[experimental] K5V3F14 (P4/mnc, chiolite type, 0 K): saturation moment per atom = 0.098 μB
[experimental] Tb: saturation moment per atom = 9.3 μB